{"formula": "Ba4.5(Sm0.33Nd0.67)9Ti18O54 (ceramic, microwave frequency)", "source": "measured", "static permittivity": 86}
{"formula": "Si (low-frequency value)", "source": "measured", "static permittivity": 12}
{"formula": "Gd0.1Hf0.9O1.95 (film, cubic/tetragonal, oxygen content by charge balance, printed as Ox)", "source": "measured", "static permittivity": 30}
{"formula": "Si (at 100 GHz)", "source": "measured", "static permittivity": 11.68}
{"formula": "Pb0.45Ca0.55(Fe0.5(Nb0.96Ta0.04)0.5)O3 (ceramic, microwave frequency)", "source": "measured", "static permittivity": 82}
{"formula": "NH4H2AsO4 (along c)", "source": "measured", "static permittivity": 12}
{"formula": "CaCO3 (calcite, static, along c)", "source": "measured", "static permittivity": 7.56}
{"formula": "CaTiO3 (ceramic, perovskite, at microwave frequency)", "source": "measured", "static permittivity": 160}
{"formula": "Pb0.85Ca0.15TiO3 (ceramic, poled at 6 kV/mm, constant stress, along poling axis, along c)", "source": "measured", "static permittivity": 135}
{"formula": "NH4H2PO4 (L-cut plate, field normal to plate, 293 K)", "source": "measured", "static permittivity": 42}
{"formula": "ZnO (hexagonal, along c)", "source": "measured", "static permittivity": 8.8}
{"formula": "RbH2AsO4 (tetragonal, point group -42m, unclamped, along c)", "source": "measured", "static permittivity": 27}
{"formula": "Pb5(PO4)3Cl (pyromorphite, at 75 cm wavelength, along c)", "source": "measured", "static permittivity": 90.5}
{"formula": "BeO (ceramic, at 1 MHz, 99% pure, 298 K)", "source": "measured", "static permittivity": 6.4}
{"formula": "Al2O3 (sapphire, 1 kHz to 10 GHz, in the basal plane)", "source": "measured", "static permittivity": 9.3}
{"formula": "MgO (at 100 kHz, 298 K)", "source": "measured", "static permittivity": 9.65}
{"formula": "Li2SO4(H2O) (Y-cut, along b)", "source": "measured", "static permittivity": 10.3}
{"formula": "LiYbW2O8 (ceramic, microwave frequency)", "source": "measured", "static permittivity": 19.7}
{"formula": "KH2PO4 (constant stress (unclamped), along c)", "source": "measured", "static permittivity": 21}
{"formula": "BN (at 1 MHz, 283 K)", "source": "measured", "static permittivity": 4.15}
{"formula": "BaTiO3 (tetragonal, single-domain, constant stress (free), along a, 298 K)", "source": "measured", "static permittivity": 2920}
{"formula": "HfO2 (film, at 100 Hz, ALD film on GaAs, approximate)", "source": "measured", "static permittivity": 15}
{"formula": "PbTiO3 (ceramic, at 10 kHz, 298 K)", "source": "measured", "static permittivity": 230}
{"formula": "Ca0.4Sm0.4TiO3 (ceramic, at 5 GHz)", "source": "measured", "static permittivity": 94.5}
{"formula": "Bi6Zn2Ta4O21 (ceramic, β, monoclinic zirconolite, at 1 MHz)", "source": "measured", "static permittivity": 63}
{"formula": "CaWO4 (ceramic, microwave, sintered with bismuth borate aid at 850 C)", "source": "measured", "static permittivity": 8.7}
{"formula": "Ga0.47In0.53As (F-43m, zincblende, 300 K)", "source": "measured", "static permittivity": 13.7}
{"formula": "Sr5Nb4TiO17 (at 10 kHz, earlier literature value)", "source": "measured", "static permittivity": 57}
{"formula": "Si (at 300 GHz, partly sample-dependent)", "source": "measured", "static permittivity": 11.8}
{"formula": "InAs (F-43m, zinc blende, 300 K)", "source": "measured", "static permittivity": 15.15}
{"formula": "BeO (microwave substrate value)", "source": "measured", "static permittivity": 6}
{"formula": "KH2AsO4 (clamped, along c)", "source": "measured", "static permittivity": 18}